TaGe1.5Si0.5 has no gap: it is a metal. TlInGe2Se6 is known to have a gap of about 2.38 eV.